{"formula": "KSb3O5 (P21/c)", "source": "measured", "density [g/cm³]": 4.84}
{"formula": "TiO2 (I41/amd, anatase)", "source": "measured", "density [g/cm³]": 3.895}
{"formula": "RhBiTe (pyrite type, 298 K)", "source": "measured", "density [g/cm³]": 10.61}
{"formula": "Ni (99% Ni)", "source": "measured", "density [g/cm³]": 8.9}
{"formula": "(NH4)2PdS11(H2O)2 (P4/mnc)", "source": "measured", "density [g/cm³]": 2.09}
{"formula": "Cs2Ca(VO3)4(H2O)5 (orthorhombic)", "source": "measured", "density [g/cm³]": 2.45}
{"formula": "Na2SO4(H2O)10 (P21/c, mirabilite, 297 K)", "source": "measured", "density [g/cm³]": 1.466}
{"formula": "VO2 (P42/mnm, C4 (rutile type))", "source": "measured", "density [g/cm³]": 4.65}
{"formula": "Al2O3 (ceramic, 99.99% Al2O3, 1.5 um grains)", "source": "measured", "density [g/cm³]": 3.974}
{"formula": "Fe2TiO5 (Cmcm, pseudobrookite, from X-ray cell)", "source": "measured", "density [g/cm³]": 4.36}
{"formula": "Ag2BaSnSe4 (orthorhombic, calculated from X-ray cell)", "source": "measured", "density [g/cm³]": 5.941}
{"formula": "CuS (P63/mmc, covellite, calculated from unit cell)", "source": "measured", "density [g/cm³]": 4.602}
{"formula": "Fe3(OH)6PO4 (asowskite)", "source": "measured", "density [g/cm³]": 2.5}
{"formula": "Rh (given as specific gravity)", "source": "measured", "density [g/cm³]": 12.4}
{"formula": "NaCaPO4 (buchwaldite)", "source": "measured", "density [g/cm³]": 3.21}
{"formula": "Ce (298 K)", "source": "measured", "density [g/cm³]": 6.92}
{"formula": "MoO3 (Pnma, molybdite, 299 K)", "source": "measured", "density [g/cm³]": 4.71}
{"formula": "Nd (printed as specific gravity)", "source": "measured", "density [g/cm³]": 6.96}
{"formula": "USiO4 (coffinite, 298 K)", "source": "measured", "density [g/cm³]": 7.155}
{"formula": "SiO2 (cristobalite, printed as specific gravity)", "source": "measured", "density [g/cm³]": 2.33}
{"formula": "Ba (Im-3m, bcc)", "source": "measured", "density [g/cm³]": 3.6}
{"formula": "CdGd2Se4 (I-43d, Th3P4 type)", "source": "measured", "density [g/cm³]": 6.94}
{"formula": "CaAl2(CO3)2(OH)4(H2O) (Pnma, kochsándorite)", "source": "measured", "density [g/cm³]": 2.486}
{"formula": "Gd2S3 (Pnma)", "source": "measured", "density [g/cm³]": 6.187}
{"formula": "InAs (F-43m, zincblende, 300 K)", "source": "measured", "density [g/cm³]": 5.68}
{"formula": "RbF (Fm-3m, rock salt, X-ray density, 300 K)", "source": "measured", "density [g/cm³]": 3.843}
{"formula": "NaAlSi3O8 (albite (triclinic feldspar))", "source": "measured", "density [g/cm³]": 2.62}
{"formula": "Ca9.5(SiO4)(PO4)3(SO4)2F2 (hexagonal, calculated from X-ray cell)", "source": "measured", "density [g/cm³]": 3.04}
{"formula": "Mg3Si4O10(OH)2 (talc, average for natural mineral samples)", "source": "measured", "density [g/cm³]": 2.71}
{"formula": "Ba (293 K)", "source": "measured", "density [g/cm³]": 3.595}
{"formula": "CaSO4", "source": "measured", "density [g/cm³]": 2.964}
{"formula": "B", "source": "measured", "density [g/cm³]": 2.338}